By experiment, one obtains for CsAlSiO4 (Pna21, powder, ABW framework type zeolite, orthorhombic, third-order Birch-Murnaghan fit, 298 K) a pressure derivative of the bulk modulus of 3.9.